{"formula": "MgO (treated as isotropic solid)", "source": "experimental", "Poisson's ratio": 0.173}
{"formula": "Cd (hcp)", "source": "experimental", "Poisson's ratio": 0.33}
{"formula": "V (isotropic mean value)", "source": "experimental", "Poisson's ratio": 0.365}
{"formula": "V2AlC (polycrystal)", "source": "experimental", "Poisson's ratio": 0.2}
{"formula": "B4C (ceramic, hot pressed, 0.8% voids)", "source": "experimental", "Poisson's ratio": 0.188}
{"formula": "Cu (polycrystal, rolled)", "source": "experimental", "Poisson's ratio": 0.34}
{"formula": "Cu (commercial oxygen-free copper)", "source": "experimental", "Poisson's ratio": 0.36}
{"formula": "Bi (isotropic solid, 293 K)", "source": "experimental", "Poisson's ratio": 0.33}
{"formula": "NbC0.98 (used for 600 C calculation)", "source": "experimental", "Poisson's ratio": 0.243}
{"formula": "Tb (P63/mmc, hcp)", "source": "experimental", "Poisson's ratio": 0.261}
{"formula": "Ho (P63/mmc, hcp)", "source": "experimental", "Poisson's ratio": 0.26}
{"formula": "Cu (annealed)", "source": "experimental", "Poisson's ratio": 0.343}